CuCr2Te4 (Fd-3m, spinel) | lab-measured | magnetic order ferromagnetic
V2O3 (monoclinic, insulating phase) | lab-measured | magnetic order antiferromagnetic
YBa2Cu3O6 (Cu2 spins) | lab-measured | magnetic order antiferromagnetic
La0.72Ca0.28MnO3 (ceramic, nominal La2/3Ca1/3MnO3, analysed x=0.28) | lab-measured | magnetic order ferromagnetic
Fe2O3 (hematite (α), with weak ferromagnetic component) | lab-measured | magnetic order antiferromagnetic
La0.67Ba0.33Mn0.95Ti0.05O3 (film, tetragonal perovskite, 97 nm epitaxial film strained on SrTiO3(001)) | lab-measured | magnetic order ferromagnetic
MnAu2 (helical) | lab-measured | magnetic order antiferromagnetic
Fe2O3 (R-3c, haematite (α, corundum), below 260 K; weakly ferromagnetic above) | lab-measured | magnetic order antiferromagnetic
PrCu2Ge2 (4.2 K) | lab-measured | magnetic order antiferromagnetic
Y(Mn0.5Fe0.5)12 (I4/mmm) | lab-measured | magnetic order antiferromagnetic
Fe2O3 (maghemite (gamma)) | lab-measured | magnetic order ferrimagnetic
YFeO3 (orthorhombic distorted perovskite, Fe spins slightly canted, weak ferromagnetism) | lab-measured | magnetic order antiferromagnetic